Measured properties

Experiment gives Mg1.8Fe0.2SiO4 (Fd-3m, ringwoodite, hydrous, about 1 wt% H2O, 298 K) an elastic constant C12 of 116.2 GPa.
Experiments find that HgTe (F-43m, zinc blende, 77 K) has an elastic constant C12 of 40.5 GPa.
Experiments find that TiO2 (P42/mnm, rutile) has an elastic constant C12 of 173.3 GPa.
Experiments find that Fe0.94Si0.06 (cubic, 298 K) has an elastic constant C12 of 135.1 GPa.
Experiments find that Zn has an elastic constant C12 of 34 GPa.
Experiment gives HfV2 (Laves C15, 200 K) an elastic constant C12 of 102 GPa.
Experiment gives NiTi (Pm-3m, B2) an elastic constant C12 of 150 GPa.
Experiment gives KCl (Fm-3m, NaCl structure, adiabatic, 4.2 K) an elastic constant C12 of 5.4 GPa.
Experiment gives ZnO (300 K) an elastic constant C12 of 117.7 GPa.
Experiment gives ZnS (hexagonal) an elastic constant C12 of 58.5 GPa.
Experiments find that Ta (473 K) has an elastic constant C12 of 153.42 GPa.
Experiments find that PbTe (150 K) has an elastic constant C12 of 5.28 GPa.
Experiments find that Nb3Sn (24.5 at.% Sn, 35 K) has an elastic constant C12 of 163.7 GPa.
Experiment gives In an elastic constant C12 of 40 GPa.
Experiment gives NH4H2PO4 (tetragonal, constant electric field (E = 0)) an elastic constant C12 of 5.9 GPa.
Experiment gives Bi4Ge3O12 (298 K) an elastic constant C12 of 27 GPa.
Experiments find that CsCl (cubic, 298 K) has an elastic constant C12 of 8.8 GPa.
Experiments find that Hg (rhombohedral, adiabatic, 83 K) has an elastic constant C12 of 28.9 GPa.
Experiments find that Cu (adiabatic, 293 K) has an elastic constant C12 of 123.9 GPa.
Experiment gives BaTiO3 (ceramic, poled ceramic, poling axis = 3) an elastic constant C12 of 65.3 GPa.
Experiment gives Mn2SiO4 (300 K) an elastic constant C12 of 87.1 GPa.
Experiment gives RbF (Fm-3m, NaCl structure, adiabatic, extrapolated to 0 K, 0 K) an elastic constant C12 of 12.55 GPa.
Experiments find that Sn (semiconducting form) has an elastic constant C12 of 29.3 GPa.
Experiments find that BaF2 has an elastic constant C12 of 40.3 GPa.